Ni3(NO3)2(OH)4 (P-3m1, hexagonal, Ni(OH)2-derived, same for both crystallite types) was studied experimentally, and its unit cell equals c = 6.92 Å.

CaBe0.75Ge1.25 (AlB2 type) was studied experimentally, and its unit cell equals a = 4 Å, c = 4.34 Å.

As measured, NaPO3 (B) is found to have a unit cell of a = 11.37 Å, b = 6.01 Å, c = 7.63 Å.

CuRb2Br4(H2O)2 was studied experimentally, and its unit cell equals a = 7.985 Å, c = 8.435 Å.

Hg0.291Cd0.709 was studied experimentally, and its unit cell equals a = 2.97 Å, c = 5.72 Å.

Se (grey, hexagonal (A8), 293 K) was studied experimentally, and its unit cell equals a = 4.364 Å, c = 4.959 Å.

As measured, Ba3Ce2(CO3)5F2 (cebaite-(Ce)) is found to have a unit cell of c = 13.239 Å.

Cs3FeBr5 (I4/mcm, powder, Cs3CoCl5 type) was studied experimentally, and its unit cell equals a = 9.6 Å, c = 15.35 Å.

Ni(OH)1.5Br0.5 (CdI2 type) was studied experimentally, and its unit cell equals a = 3.18 Å, c = 5.8 Å.

NaNbO3 (perovskite, monoclinic pseudocubic one-formula cell) was studied experimentally, and its unit cell equals a = 3.915 Å.

As measured, CuS (P63/mmc, covellite) is found to have a unit cell of a = 3.794 Å, c = 16.341 Å.

FeAl2O4 (Fd-3m, spinel, 8% Fe on B site) was studied experimentally, and its unit cell equals a = 8.157 Å.

HfC (Fm-3m, B1) was studied experimentally, and its unit cell equals a = 4.648 Å.

As measured, ZrC (Fm-3m, ceramic, rock-salt, carbide phase sintered with excess carbon) is found to have a unit cell of a = 4.697 Å.

As measured, Co (ε (hexagonal)) is found to have a unit cell of a = 2.507 Å, c = 4.069 Å.

As measured, Mn3O4 (tetragonally deformed spinel, axes of the deformed cubic spinel cell) is found to have a unit cell of a = 8.1 Å, c = 9.4 Å.

As measured, Mg(UO2)2Si2O7(H2O)6 (sklodowskite) is found to have a unit cell of a = 16.74 Å, b = 7.01 Å, c = 6.59 Å.

As measured, TeO2 (tellurite (β)) is found to have a unit cell of a = 12.035 Å, b = 5.464 Å, c = 5.607 Å.

Rb6(Sb12O18)(SbSe3)2Sb0.22(OH)0.66(H2O)3.48 (P63/m, cetineite type) was studied experimentally, and its unit cell equals a = 14.715 Å, c = 5.653 Å.

LiMgAs (antifluorite type) was studied experimentally, and its unit cell equals a = 6.222 Å.

As measured, CdSe (F-43m, sphalerite, 298 K) is found to have a unit cell of a = 6.05 Å.

As measured, Cr2B (orthorhombic) is found to have a unit cell of a = 14.7 Å, b = 7.34 Å, c = 4.29 Å.

Nb3B4 (D7_b (Ta3B4 type)) was studied experimentally, and its unit cell equals b = 14.12 Å, c = 3.143 Å.

Ba((UO2)3O2(OH)3)2(H2O)4 (billietite) was studied experimentally, and its unit cell equals a = 12.072 Å, b = 30.167 Å, c = 7.146 Å.

As measured, Ba7Nb3.84Mo1.16O20.08 (P-3m1, powder, 7H polytype, hydrated, 298 K) is found to have a unit cell of a = 5.865 Å, c = 16.532 Å.

As measured, PdIn (Pm-3m, CsCl type) is found to have a unit cell of a = 3.22 Å.

TiRh3 (Pm-3m, AuCu3 type) was studied experimentally, and its unit cell equals a = 3.821 Å.

P4S7 was studied experimentally, and its unit cell equals a = 8.87 Å, b = 17.35 Å, c = 6.83 Å.

As measured, LiDyO2 (powder, monoclinic) is found to have a unit cell of a = 6.21 Å, b = 6.17 Å, c = 6.3 Å.

As measured, CrRh2Te4 (monoclinic, 298 K) is found to have a unit cell of a = 6.841 Å, b = 3.951 Å.

Mn (α, cubic) was studied experimentally, and its unit cell equals a = 8.911 Å.

Zn2TiO4 (inverse spinel) was studied experimentally, and its unit cell equals a = 8.467 Å.